Reported measurements

[measured] Bi2Sr2Ca2Cu3O10 (orthorhombic, oxygen content 10+x): unit cell = a = 5.4 Å, b = 5.41 Å, c = 37.07 Å